Laboratory data

By experiment, one obtains for TiC (face-centred cubic, 298 K) a thermal conductivity of 29 W/(m K).